Zn (polycrystal, rolled or cast) | experimental | Poisson's ratio 0.25
Fe (fully annealed bulk, 300 K) | experimental | Poisson's ratio 0.291